Reported measurements

Experiments find that RbH2AsO4 (tetragonal I, 298 K) has a unit cell of a = 7.79 Å, c = 7.47 Å. Experiment gives ThTe (Pm-3m, CsCl type) a unit cell of a = 3.83 Å. Experiments find that Ti3Se4 (Cr3Se4 type) has a unit cell of b = 3.57 Å. Experiments find that Na (Im-3m, bcc, 298 K) has a unit cell of a = 4.29 Å. Experiment gives K6(Sb12O18)(SbS3)2 (cetineite, formula omits disordered guest ions and water in channels) a unit cell of a = 14.32 Å, c = 5.63 Å. Experiment gives Kr (Fm-3m, fcc) a unit cell of a = 5.72 Å. Experiments find that Fe7S8 (pyrrhotite) has a unit cell of a = 6.88 Å. Experiment gives TiC a unit cell of a = 4.33 Å. Experiment gives Li4SnSe4 (orthorhombic) a unit cell of a = 14.93 Å, b = 8.22 Å, c = 6.6 Å. Experiments find that LaC2 (I4/mmm, C11_a) has a unit cell of c = 6.58 Å. Experiments find that BaTm0.5Nb0.5O3 (tetragonal perovskite, cell of 8 formula units) has a unit cell of c = 8.41 Å. Experiment gives Cr7C3 a unit cell of a = 13.89 Å, c = 4.53 Å. Experiments find that UAl0.7Fe1.3 (P63/mmc, MgZn2 type (C14), quenched from 675 C) has a unit cell of a = 5.21 Å, c = 8.04 Å. Experiments find that La2O2Te (tetragonal) has a unit cell of a = 4.12 Å, c = 13.1 Å. Experiment gives Ti2Ni (Fd-3m, E9_3) a unit cell of a = 11.31 Å. Experiments find that Sn4P3 (R-3m, As3Sn4 type) has a unit cell of a = 3.97 Å, c = 35.33 Å. Experiment gives Ag2In4Yb (Im-3, 1/1 approximant, Tsai-type) a unit cell of a = 15.36 Å. Experiment gives Mn3ZnC (perovskite) a unit cell of a = 3.92 Å. Experiments find that TbIr3B2 (ErIr3B2 type) has a unit cell of a = 5.46 Å, b = 9.46 Å, c = 3.08 Å. Experiment gives Li3Fe2(PO4)3 (β, high-temperature phase, c unique axis) a unit cell of a = 8.59 Å, b = 12.11 Å, c = 8.64 Å. Experiment gives Eu0.5Y0.5Al3(BO3)4 (R32, huntite type) a unit cell of a = 9.29 Å, c = 7.25 Å. Experiments find that La0.95Ba0.05Mn0.95Ti0.05O3 (orthorhombic perovskite, 293 K) has a unit cell of a = 5.68 Å, b = 7.74 Å, c = 5.56 Å. Experiment gives Y0.5La0.5TiO3 (orthorhombic perovskite) a unit cell of a = 5.45 Å, b = 5.66 Å, c = 7.74 Å. Experiment gives Ta3Au (Pm-3n, A15) a unit cell of a = 5.22 Å.